compound, source, refractive index
"MgSb2O6 (P42/mnm, at 589 nm, byströmite, along c)", lab-measured, 1.915
"LiFePO4(OH) (at 589 nm, tavorite, mean index)", lab-measured, 1.807
"CaZn2(PO4)2(H2O)2 (at 589 nm, least principal value)", lab-measured, 1.587
"Nd0.1Gd0.9Al3(BO3)4 (at 736.3 nm, in the basal plane)", lab-measured, 1.7841
"KH2PO4 (at 587.6 nm, along c, 293 K)", lab-measured, 1.4711
"CaSO4 (at 589 nm, soluble anhydrite, middle principal value)", lab-measured, 1.495
"Be3Al2Si6O18 (at 589 nm, beryl, in the basal plane)", lab-measured, 1.58
"Hg2OCl2 (at 589 nm, middle principal value)", lab-measured, 2.19
"GeS (extrapolated to infinite wavelength, greatest principal value)", lab-measured, 3.358
"Na3AlF6 (film, cryolite, within transparency range)", lab-measured, 1.35
"GeSe4 (amorphous, at 10000 nm)", lab-measured, 2.4027
"Fe2(SeO3)3(H2O)6 (P21/c, at 589 nm, mandarinoite, greatest principal value)", lab-measured, 1.87
"Si3N4 (amorphous, at 413.3 nm, noncrystalline)", lab-measured, 2.066
"Mg2(UO2)(CO3)3(H2O)18 (P21/c, at 589 nm, bayleyite, synthetic, least principal value)", lab-measured, 1.453
"BaAl2Si3O10(H2O)4 (at 589 nm, edingtonite, single listed value)", lab-measured, 1.549
"NaAl3(PO4)2(OH)4 (at 589 nm, brazilianite, least principal value)", lab-measured, 1.604
"ThCa2Si8O20 (at 589 nm, ekanite, in the basal plane)", lab-measured, 1.58
"ZnO (at 600 nm, α, along c, 298 K)", lab-measured, 2.0147
"LiNbO3 (at 325 nm, lithium-rich, along c, 293 K)", lab-measured, 2.467
"KAlSi3O8 (at 589 nm, microcline, single representative index of anisotropic mineral)", lab-measured, 1.52
NH4Co(NH3)2(NO2)4 (least principal value), lab-measured, 1.7
"BaTi0.99Fe0.01O3 (film, at 532 nm)", lab-measured, 1.84
KCl (at 308.227 nm), lab-measured, 1.5414
"CdS (at 3390 nm, hexagonal 6mm, in the basal plane)", lab-measured, 2.276